Nb6Sn5 (beta-Ti6Sn5 type, incongruent, peritectic) | lab-measured | melting point 920 °C
UAl2 (Fd-3m, C15, approximate) | lab-measured | melting point 1590 °C
BaSi2 (congruent) | lab-measured | melting point 1180 °C
NaPb18SbTe20 (cubic) | lab-measured | melting point 915 °C
Al (IPTS-68 scale) | lab-measured | melting point 660 °C
Ac (fcc) | lab-measured | melting point 1050 °C
Gd2SiO5 (Ce-doped) | lab-measured | melting point 1950 °C
TeF6 (sublimes at 1 atm, melts under pressure) | lab-measured | melting point -38 °C
K2SO4 | lab-measured | melting point 1070 °C
AgInGeSe4 (orthorhombic, incongruent) | lab-measured | melting point 617 °C
Na2CrO4 (β, hexagonal) | lab-measured | melting point 792 °C
ThS2 (Pnma, PbCl2 type) | lab-measured | melting point 1920 °C